composition & method & density [g/cm³] \\
\hline
Y3Fe5O12 (garnet, 298 K) & experiment & 5.18 \\
TlTiOPO4 & experiment & 5.41 \\
Mg2.3Si1.25H2.4O6 (phase E) & experiment & 2.88 \\
Pb2O3 (monoclinic) & experiment & 10.05 \\
H2O (ice, approximate, relative to water at 4 C) & experiment & 0.9 \\
Ba3Al2P4 (orthorhombic, calculated from X-ray cell, 200 K) & experiment & 4.042 \\
Si3N4 (ceramic, β, hot-pressed) & experiment & 3.1 \\
Ce2(SO4)3(H2O)8 (Cmce) & experiment & 2.87 \\
Ca6(OH)2Si6O17 (xonotlite) & experiment & 2.75 \\
CuCl & experiment & 4.15 \\
RbMnF3 & experiment & 4.31 \\
CsI (298 K) & experiment & 4.525 \\
K2PtBr4(H2O)2 & experiment & 3.75 \\
CeS (cubic, 293 K) & experiment & 5.9 \\
V (initial density of shock-compression samples) & experiment & 6.1 \\
Na2S2O6(H2O)2 & experiment & 2.189 \\
K3Nd(PO4)2 (P21/m, monoclinic) & experiment & 3.75 \\
PbBr2 & experiment & 6.667 \\
PuAl2 & experiment & 8.089 \\
ZnCO3 (rhombohedral) & experiment & 4.398 \\
MgO (298 K) & experiment & 3.603 \\
AsS (realgar, α) & experiment & 3.5 \\
HgS (cinnabar, particle specific gravity) & experiment & 8.1 \\
SbTeI (orthorhombic) & experiment & 5.96 \\
CaO (1200 K) & experiment & 3.234 \\
Y2O3 (body-centred cubic) & experiment & 5 \\
AgI (P63mc, iodyrite, calculated from X-ray cell) & experiment & 5.7 \\
Bi2ZnB2O7 (Pba2, orthorhombic) & experiment & 7.036 \\
CaI2 (Eu-doped) & experiment & 3.96 \\
SiC (specific gravity, approximate, all polytypes) & experiment & 3.21 \\
SrHCl (P4/nmm, PbFCl type) & experiment & 3.52 \\
SiO2 (tridymite (orthorhombic), natural mineral, specific gravity) & experiment & 2.26 \\